Reported measurements

| formula | bond length [Å], measured |
|---|---|
| FeOCl (Fe-O bond trans to O, for Fe-O) | 1.96 |
| CaPtSi (P213, LaIrSi type, for Pt-Si) | 2.3 |
| Ce (Fm-3m, fcc, high-temperature fcc form, from atomic diameter, for Ce-Ce) | 3.64 |
| KSnF3(H2O)0.5 (mean over 4-coordinate Sn(II), for Sn-F) | 2.15 |
| Al8FeMg3Si6 (hP18, Al(3) site, for Al-Mg) | 2.89 |
| InLiTe2 (I-42d, chalcopyrite, for In-Te) | 2.769 |
| SrTi(PO4)2 (C2/c, shortest of several distances, for Ti-O, 298 K) | 1.871 |
| KCoF3 (mean M-X distance, for Co-F) | 2.035 |
| Ti3AlC (Pm-3m, perovskite, for Ti-C) | 2.08 |
| MgZn2 (P63/mmc, MgZn2 type (C14), for Zn-Zn) | 2.61 |
| SnF2 (orthorhombic, mean over 5-coordinate Sn(II), for Sn-F) | 2.28 |
| SrFe2P2 (I4/mmm, ThCr2Si2 type, for Fe-P) | 2.25 |